compound, source, work function [eV]
CaO (thermionic), measured, 1.6